formula, source, static permittivity
"KTiOAsO4 (orthorhombic, unclamped, along z)", measured, 18
"LiNbO3 (unclamped (constant stress), along c)", measured, 28.7